Measured properties

## Ac (for Ac-Ac, 298 K)
Measured results
bond length: 3.755 Å

## Th(NO3)4(H2O)5 (water 3, H2, for O-H)
Measured results
bond length: 0.98 Å

## SrMgF4 (Cmcm, for Mg-F)
Measured results
bond length: 2.042 Å

## Cu2Ca2Si3O10(H2O)2 (mean Si-O distance in the silicate tetrahedra, for Si-O)
Measured results
bond length: 1.625 Å